Measured properties

Q: What static permittivity has been measured for CaSnO3 (ceramic, at 1 MHz, 293 K)?
A: 14.

Task: give the experimental result for S (mean of three axes, 293 K).
Answer: static permittivity 4

Task: give the experimental result for Y3Al5O12 (garnet).
Answer: static permittivity 11

Q: What static permittivity has been measured for BaTiO3 (film, at 1 kHz, 1 um film, mainly (100)-oriented, on LaNiO3/Pt/Si)?
A: 745.

Task: give the experimental result for Bi0.5Pb0.5Sm0.075Fe0.425Ti0.5O3 (ceramic, tetragonal perovskite, at 100 kHz, 298 K).
Answer: static permittivity 476

Q: What static permittivity has been measured for Pb(Zn0.33333Nb0.66667)0.955Ti0.045O3 (along a, 298 K)?
A: 3100.

Task: give the experimental result for AlN (P63mc, wurtzite, along c).
Answer: static permittivity 8.9

Q: What static permittivity has been measured for Si3N4 (amorphous, film, approximate, nominal composition SiNx)?
A: 7.5.